Mg2SiO4 (forsterite, displacement along [010], along [100]) | lab-measured | transverse speed of sound 5.019 km/s